Nb21S8 is metallic, so its band gap is 0 eV.

What is the band gap of NbRe? It has none, as it is a metal.

Nb3Pb has no band gap: it is a metal.

NbO is a metal (Eg = 0 eV).